Values from experiment

formula	density (experimental) [kg/m³]
Bi2O3 (P21/c, bismite, 298 K)	9200
Au (average for cast and hammered metal, 298 K)	19300